{"formula": "Er2S(SiO4) (orthorhombic)", "source": "experimental", "unit cell": "a = 10.7 Å, b = 12.355 Å, c = 6.836 Å"}